Measured properties

[experimental] Er0.75Tb0.25 (basal plane helical order): Néel temperature = 127 K